Values from experiment

In the laboratory, CaS (Fm-3m, NaCl type, indirect, X conduction band to Γ valence band, 2 K) shows a band gap of 4.43 eV.
According to lab measurements, Ba2InSbSe5 (orthorhombic) has a band gap of 1.92 eV.
According to lab measurements, Cs4CuSb2Cl12 (2D triple-layered perovskite, direct) has a band gap of 1.0 eV.
In the laboratory, AlP (F-43m, zincblende, indirect, 298 K) shows a band gap of 2.45 eV.
In the laboratory, InP (minimum gap, Varshni fit extrapolated to 0 K, 0 K) shows a band gap of 1.42 eV.
According to lab measurements, KI (cubic) has a band gap of 6.2 eV.
According to lab measurements, CuInTe2 (I-42d, chalcopyrite) has a band gap of 1.04 eV.
According to lab measurements, FeSi2 (Cmce, film, β, indirect, epitaxial film, optical absorption) has a band gap of 0.77 eV.